Values from experiment

[lab-measured] Ca5(PO4)3OH (ceramic, hydroxyapatite, dense, sintered at atmospheric pressure): Poisson's ratio = 0.28
[lab-measured] Al2O3 (ceramic, 99.5% Al2O3, density 3.90 g/cm3): Poisson's ratio = 0.22
[lab-measured] KCl0.832Br0.168 (Fm-3m, rock salt, Hill average from single-crystal constants, 298 K): Poisson's ratio = 0.28
[lab-measured] Al2O3 (isotropic solid, 298 K): Poisson's ratio = 0.23
[lab-measured] AgCl (Fm-3m, rock salt, Hill average of single-crystal constants, 293 K): Poisson's ratio = 0.41
[lab-measured] Zn (P63/mmc, hcp (Mg type)): Poisson's ratio = 0.29
[lab-measured] Cr3C2 (orthorhombic): Poisson's ratio = 0.28
[lab-measured] Cd (P63/mmc, hcp, approximate, 300 K): Poisson's ratio = 0.31
[lab-measured] TiB2 (ceramic, indicative value): Poisson's ratio = 0.11
[lab-measured] Mo (quasi-isotropic, 298 K): Poisson's ratio = 0.29
[lab-measured] H2O (hexagonal ice, Hill average of measured single-crystal constants, 257 K): Poisson's ratio = 0.3
[lab-measured] B4C (ceramic, hot-pressed): Poisson's ratio = 0.17